Measured properties

| composition | unit cell, experimental |
|---|---|
| CuAlSe2 (I-42d, chalcopyrite) | a = 5.602 Å, c = 10.95 Å |
| Pr (P63/mmc, polycrystal, α (hexagonal close-packed), 295 K) | a = 3.67 Å, c = 11.83 Å |
| CrSe (NiAs type) | a = 3.71 Å, c = 6.03 Å |
| Ni(UO2)2(AsO4)2(H2O)10 (rauchite, triclinic) | a = 7.1 Å, b = 7.125 Å, c = 19.99 Å |